Laboratory data

Measurements on CdSe (cubic cell implied) yield a unit cell of a = 6.05 Å.

By experiment, one obtains for Nb3Au (Pm-3n, polycrystal, W3O type (cP8)) a unit cell of a = 5.211 Å.

Measurements on GeS (GeS type) yield a unit cell of a = 10.44 Å, b = 3.647 Å, c = 4.299 Å.

By experiment, one obtains for CaTlP3O9 (monoclinic, P21/n setting) a unit cell of a = 7.471 Å, b = 12.52 Å, c = 9.913 Å.

Measurements on K2BeO2 (monoclinic, unique axis c, gamma = 131 deg) yield a unit cell of a = 7.09 Å, b = 10.57 Å, c = 5.7 Å.

Measurements on Ca4Si3O10(H2O)2 (trabzonite) yield a unit cell of a = 6.895 Å, b = 20.64 Å, c = 6.92 Å.

Measurements on Zn2SnO4 (Fd-3m, spinel) yield a unit cell of a = 8.66 Å.

Measurements on Tb(OH)3 (hexagonal) yield a unit cell of a = 6.28 Å, c = 3.57 Å.

Measurements on La0.7Sr0.3MnO3 (ceramic, cubic) yield a unit cell of a = 7.76 Å.

Measurements on Gd2Fe14B (P42/mnm, 298 K) yield a unit cell of c = 12.096 Å.

By experiment, one obtains for SrNd2RuO6 (structure not determined, space group uncertain) a unit cell of a = 11.48 Å, c = 28.05 Å.

Measurements on Ni0.1Zn0.9Fe2O4 yield a unit cell of a = 8.41 Å.